Laboratory data

composition, source, plasma energy [eV]
"Hg2.82AsF6 (Hg content nominal, from crystallography, in the basal plane, 298 K)", lab-measured, 5.2